CuInSe2 (film, 77 K) | experimental | band gap 1.04 eV